Reported measurements

composition & method & piezoelectric coefficient d33 [pC/N] \\
\hline
Ba0.4(Bi0.5K0.5)0.6TiO3 (ceramic) & experiment & 60.3 \\
BaTiO3 (ceramic, grain-oriented by templated grain growth, maximum value) & experiment & 529 \\
Pb0.92La0.08(Zr0.52Ti0.48)O3 (polycrystal) & experiment & 545 \\
K0.5Na0.5NbO3 (ceramic, spark plasma sintered) & experiment & 148 \\
La2Ti2O7 (ceramic, perovskite layer, textured, approximate, 298 K) & experiment & 2.6 \\
BaTiO3 (tetragonal, engineered neutral domains, domain size 14 um, along [111], 298 K) & experiment & 289 \\
LiNbO3 & experiment & 8.27 \\
PbZr0.53Ti0.47O3 (ceramic, poled, doped with 1 mol% Nb2O5) & experiment & 260 \\
CaBi2Ta2O9 (ceramic, bismuth layer-structured, m=2, poled ceramic, 298 K) & experiment & 5.4 \\
BaTiO3 (tetragonal, poled, 293 K) & experiment & 190 \\
CaBi2Nb2O9 (ceramic, approximate, no grain orientation) & experiment & 5 \\
PbMg0.2367Nb0.4733Ti0.29O3 (ceramic, Mn-doped) & experiment & 100 \\
Sr0.105K0.425Bi0.455TiO3 (ceramic, 298 K) & experiment & 120 \\
Pb(Mg0.3333Nb0.6667)0.70Ti0.30O3 ([001]-poled, multidomain, effective 4mm symmetry, 298 K) & experiment & 1981 \\
KNbO3 & experiment & 91.7 \\
NaNO2 (sign convention uncertain) & experiment & 1.7 \\
K0.475Na0.475Li0.05Nb0.95Ta0.05O3 (ceramic, 298 K) & experiment & 200 \\
PbZr0.52Ti0.48O3 (film, composition only near morphotropic boundary, solution deposited, poled 230 kV/cm, dc bias, film on substrate) & experiment & 58 \\
Pb3ZnNb2O9 ([111]c poled, single-domain, along [111]) & experiment & 83 \\
Pb0.6Ba0.4Nb2O6 (ceramic, poled, 298 K) & experiment & 220 \\
PbTiO3 (tetragonal perovskite, 298 K) & experiment & 84 \\
PbZr0.4Ti0.4Zn0.02613Ni0.00653Li0.0105Mn0.02Nb0.12315Sb0.01368O3 (ceramic) & experiment & 239 \\
GaN (P63mc, wurtzite) & experiment & 2.13 \\
Pb0.97La0.03Zn0.1Nb0.2Zr0.37Ti0.33O3 (ceramic, perovskite, poled, hot-pressed and annealed at 1250 C, optimised Pb content about 1.5% below stoichiometry) & experiment & 715 \\